Researchers measured Xe (solid, sublimation energy at 0 K, 0 K) and found that its cohesive energy is 0.17 eV per atom.

Researchers measured I (heat of sublimation) and found that its cohesive energy is 1.1 eV per atom.

Researchers measured Lu (standard sublimation enthalpy) and found that its cohesive energy is 4.3 eV per atom.

When Li is measured, the cohesive energy is 1.6 eV per atom.

Researchers measured BeO and found that its cohesive energy is 6.1 eV per atom.

When UO2 is measured, the cohesive energy is 7.3 eV per atom.

Researchers measured Tl and found that its cohesive energy is 1.9 eV per atom.

Researchers measured Sc (0 K) and found that its cohesive energy is 3.9 eV per atom.

Researchers measured Ni (heat of sublimation at 25 C, 298 K) and found that its cohesive energy is 4.3 eV per atom.

Researchers measured C (sublimation energy) and found that its cohesive energy is 7.4 eV per atom.

When TaC (Fm-3m, NaCl type) is measured, the cohesive energy is 8.5 eV per atom.

When C (diamond, approximate value) is measured, the cohesive energy is 7.4 eV per atom.

When C (298 K) is measured, the cohesive energy is 7.5 eV per atom.

When ScBr3 is measured, the cohesive energy is 3.7 eV per atom.

Researchers measured La2S3 and found that its cohesive energy is 6 eV per atom.

When Ni (heat of condensation) is measured, the cohesive energy is 4.5 eV per atom.